Experimental results

Researchers measured BaB6 (cubic) and found that its density is 4.4 g/cm³.

When Pb11Sb12S29 (dadsonite, X-ray density from cell) is measured, the density is 5.8 g/cm³.

Researchers measured Pt0.9Ir0.1 and found that its density is 22 g/cm³.

When ZrBe13 is measured, the density is 2.7 g/cm³.

When Sc2O3 (Ia-3, Mn2O3 type, 298 K) is measured, the density is 3.9 g/cm³.

When YBa2NbO6 (Fm-3m) is measured, the density is 6.1 g/cm³.

Researchers measured Be (theoretical density) and found that its density is 1.9 g/cm³.

Researchers measured Cu2GeS3 (tetragonal, X-ray density from lattice parameters) and found that its density is 4.4 g/cm³.

When CaAl2O4 (298 K) is measured, the density is 3 g/cm³.

When Bi (pressed, 288 K) is measured, the density is 9.8 g/cm³.

Researchers measured CoFe2O4 (Fd-3m, spinel) and found that its density is 5.3 g/cm³.

When Ag is measured, the density is 11 g/cm³.

Researchers measured TiB2 and found that its density is 4.4 g/cm³.

When NH4I (Fm-3m, 298 K) is measured, the density is 2.6 g/cm³.

When Cr2O3 (ceramic, sintered) is measured, the density is 5.2 g/cm³.

When CrP is measured, the density is 5.5 g/cm³.

Researchers measured Ca10(SiO4)3(SO4)3(OH)2 (P21/m, hydroxylellestadite, natural mineral, slightly off ideal composition) and found that its density is 3 g/cm³.

Researchers measured Sr6Ga5N (trigonal) and found that its density is 4.4 g/cm³.

When Gd2O2S (Tb-activated phosphor) is measured, the density is 7.3 g/cm³.

When CaTiSiO5 (sphene, monoclinic, specific gravity) is measured, the density is 3.5 g/cm³.

When Bi0.8La0.2FeO3 (ceramic, X-ray density, nominal composition, minor impurity phases present) is measured, the density is 8.1 g/cm³.

When Eu2(BN2)I (monoclinic, X-ray density from lattice parameters) is measured, the density is 5.6 g/cm³.

Researchers measured Po (Pm-3m, α (simple cubic)) and found that its density is 9.2 g/cm³.

Researchers measured CaAl2Si3O10(H2O)3 (Cc, scolecite, from X-ray cell) and found that its density is 2.3 g/cm³.

Researchers measured K2ZrSi3O9 (P63/m, wadeite) and found that its density is 3.1 g/cm³.

When PbAs2S4 (sartorite) is measured, the density is 5 g/cm³.

When Y5Si3 (P63/mcm, D8_8) is measured, the density is 4.5 g/cm³.

Researchers measured CuI (cubic crystals) and found that its density is 5.7 g/cm³.

Researchers measured FeO (Fm-3m, wüstite, NaCl type, iron-deficient Fe1-xO) and found that its density is 5.7 g/cm³.

When Sr3Sn2S7 (orthorhombic, calculated from X-ray cell) is measured, the density is 4.3 g/cm³.

Researchers measured HgS (F-43m, metacinnabar) and found that its density is 7.8 g/cm³.

When W (metal wire) is measured, the density is 19 g/cm³.